composition & method & optical gap [eV] \\
\hline
GeS2 (amorphous) & experiment & 3.07 \\
LaFe0.5Mo0.5O3 (ceramic, perovskite, direct allowed transition, diffuse reflectance, 298 K) & experiment & 2.03 \\
GaP (substrate, indirect, optical absorption) & experiment & 2.25 \\
Li0.02Ni0.98O (Fm-3m, film, rock-salt, 2% Li-doped NiO, sprayed, least annealed) & experiment & 2.89 \\
La0.88Ce0.12MnO3 (Pnma, polycrystal, orthorhombic perovskite, direct allowed Tauc fit, UV-Vis absorption) & experiment & 2.11 \\
Si (amorphous, film, CVD at 600 C, Tauc plot) & experiment & 1.41 \\
TiO2 (powder, rutile, natural mineral with about 1% V and 0.4% Fe impurities, absorption edge extrapolation, UV-vis diffuse reflectance) & experiment & 2.63 \\
Bi2O3 (film, α, n-type, oxide layer grown on Bi, reflectance spectroscopy and photoconductivity) & experiment & 2.78 \\
TiO2 (film, crystalline, annealed at 500 C) & experiment & 3.6 \\
NiI2 (charge-transfer gap) & experiment & 1.25 \\
Ag2Ga2SiSe6 (at fixed absorption level 300 cm-1, optical transmission, 300 K) & experiment & 1.96 \\
Bi2MoO6 (powder, diffuse reflectance Tauc plot) & experiment & 2.66 \\
GeSe2 (amorphous, glass, approximate) & experiment & 2.24 \\
K0.95Na0.05Ta0.58Nb0.42O3 (cubic, direct, (αhν)^2 extrapolation, Tauc plot, 298 K) & experiment & 3.2 \\
CuAlSnSe4 (298 K) & experiment & 1.9 \\
LiYF4 (reflection spectra) & experiment & 10.7 \\
As2O3 (amorphous, approximate value, bulk glass) & experiment & 5.0 \\
ZnTe (photoresponse cutoff, solar cell spectral response) & experiment & 2.2 \\
Ba0.5Sr0.5TiO3 (film, spin-coated at 5500 rpm on Si(100), annealed 850 C, reflectance Tauc plot) & experiment & 3.05 \\
SnS (film, orthorhombic, close-spaced sublimation, source temperature 600 C) & experiment & 1.23 \\
Te (amorphous, approximate) & experiment & 0.7 \\
CdS (film, cubic (zincblende), chemical bath deposited on glass, annealed in H2+N2 at 400 C, optical transmission and reflection, 298 K) & experiment & 2.35 \\
EuS (Fm-3m, 4f-5d absorption edge, optical absorption) & experiment & 1.65 \\
Cs2PbI2Cl2 (I4/mmm, direct, exciton absorption subtracted, UV-vis diffuse reflectance) & experiment & 3.04 \\
MnSe (Fm-3m, NaCl type, reflection, 298 K) & experiment & 2.0 \\
TiO2 (electrode, from absorption onset at 388 nm, optical absorption onset) & experiment & 3.2 \\
Si (amorphous, film, hydrogenated amorphous silicon) & experiment & 1.72 \\
Pb4S3I2 (polycrystal, orthorhombic high-pressure phase, for a direct transition) & experiment & 1.84 \\
La0.88Ce0.12MnO3 (Pnma, orthorhombic perovskite, direct, UV-Visible absorption) & experiment & 2.11 \\
NiO (film, direct allowed, near-stoichiometric sputtered film, 250 nm thick, 10.7% O2, Tauc plot, 298 K) & experiment & 3.7 \\
BaTiO3 (amorphous, film, direct allowed, annealed at 373 K, 200 nm thick, predominantly amorphous, transmittance Tauc plot) & experiment & 3.84 \\
OsS2 (298 K) & experiment & 2.0 \\